Tb2O3 (Ia-3, Mn2O3 type, mean distance, six-coordinate metal, for Tb-O) | measured | bond length 2.29 Å
NI3NH3 (longer bridging N-I bonds in NI4 tetrahedra, for N-I) | measured | bond length 2.3 Å